The band gap is 0 eV for B2Ir3Th and 0.3 eV for ytterbium hexaboride (YbB6).